Experimental results

formula & method & transition pressure [GPa] \\
\hline
InN (ZnS type, to NaCl or NiAs type, coordination 4 to 6) & experiment & 12 \\
H2O (amorphous, low density amorphous ice, to high density amorphous ice, on compression, 77 K) & experiment & 0.6 \\
CaFe2As2 (orthorhombic, to nonmagnetic collapsed tetragonal, hydrostatic, 50 K) & experiment & 0.35 \\
GaP (F-43m, zincblende, to beta-Sn structure, on loading) & experiment & 21.5 \\
CaCO3 (CaCO3-II, to CaCO3-III, 298 K) & experiment & 2.3 \\
ZnTe (first of three listed transitions, 298 K) & experiment & 6.6 \\
Sn (Sn-IV (oI2), to bcc Sn-V; lower stability limit of new phase, 298 K) & experiment & 40 \\
Si (rhombohedral, to body-centred cubic bc8, on pressure release, reversible) & experiment & 2 \\